{"formula": "TiC (Fm-3m, NaCl type, for Ti-C)", "source": "experimental", "bond length [Å]": 2.158}